Measured properties

formula & method & refractive index \\
\hline
KMg3AlSi3O10(OH)2 (at 589 nm, phlogopite, natural crystal, near-ideal composition, least principal value) & experiment & 1.5 \\
CaCO3 (R-3c, at 1256 nm, calcite, in the basal plane, 291 K) & experiment & 1.6 \\
BeAl2O4 (at 589 nm, chrysoberyl, natural alexandrite, Ceylon, middle principal value) & experiment & 1.7 \\
CaCl2 (at 589 nm, orthorhombic, least principal value) & experiment & 1.6 \\
FeWO4 (P2/c, at 671 nm, ferberite, middle principal value) & experiment & 2.4 \\
CaCO3 (at 589 nm, pigment) & experiment & 1.6 \\
KAlSiO4 (P6322, at 589 nm, kaliophilite, along c) & experiment & 1.5 \\
Y3Al5O12 (at 1064 nm, garnet, Nd-doped) & experiment & 1.8 \\
SbSI (at 633 nm, II (ferroelectric), along a, 285 K) & experiment & 2.9 \\
KMoCl4 (N'g, greatest principal value) & experiment & 1.9 \\
GaAs (at 532 nm) & experiment & 4.1 \\
TlCl & experiment & 2.2 \\
K2Ce(NO3)5(H2O)2 (at 647.6 nm, greatest principal value) & experiment & 1.6 \\
CsF (Fm-3m, at 589 nm, NaCl structure, 298 K) & experiment & 1.5 \\
K3NaFeCl6 (at 589 nm, rinneite, trigonal, along c) & experiment & 1.6 \\
Na2Mg3Si6O16(H2O)8 (at 589 nm, loughlinite, least principal value) & experiment & 1.5 \\
RbTiOPO4 (greatest principal value) & experiment & 1.9 \\
C (Fd-3m, at 589 nm, diamond) & experiment & 2.4 \\
As2Se3 (amorphous, film, at 3800 nm) & experiment & 2.8 \\
CeCO3F (at 589 nm, bastnaesite, natural mineral, Ce partly replaced by other rare earths, along c) & experiment & 1.8 \\
Al2(OH)3AsO4(H2O)3 (at 589 nm, greatest principal value) & experiment & 1.5 \\
As2O3 (arsenolite, cubic, isotropic) & experiment & 1.8 \\
LiF (at 10000 nm) & experiment & 1.1 \\
TlMnCl3 (Pm-3m, at 546.1 nm, G0, cubic perovskite, 337 K) & experiment & 2 \\
Sr10(PO4)6CO3 (at 589 nm, in the basal plane) & experiment & 1.6 \\
PbO (at 671 nm, red, tetragonal, along c) & experiment & 2.5 \\
BiB3O6 (least principal value) & experiment & 1.8 \\
SiO2 (amorphous, at 656.3 nm, synthetic fused silica) & experiment & 1.5 \\
Sb2O3 (powder, pigment, mean index) & experiment & 2.1 \\
KMgCl(SO4)(H2O)3 (C2/m, at 589 nm, kainite, middle principal value) & experiment & 1.5 \\
C0.5H0.5 (amorphous, film, polymerlike a-C:H, soft polymerlike a-C:H, 50 at.% H) & experiment & 1.6 \\
GaAs (at 10600 nm, LPE film on n-GaAs) & experiment & 3.3 \\